Reported measurements

formula, source, formation enthalpy [kJ/mol]
NH4Cl (solid), experimental, -314.86
K3Bi, experimental, -226.4
MgH2 (298 K), experimental, -75.7
ZrB2 (298 K), experimental, -323
NaF (298 K), experimental, -575.6
"CdSe (α, 298.15 K)", experimental, -158
"PbO (litharge, 298 K)", experimental, -217.3
"CaWO4 (scheelite, 298 K)", experimental, -1645.2
"C (Fd-3m, diamond, relative to graphite, 298 K)", experimental, 1.9
MgBr2 (298 K), experimental, -519
"Bi2S3 (bismuthinite, 298 K)", experimental, -141.8
Cr(OH)3 (298 K), experimental, -988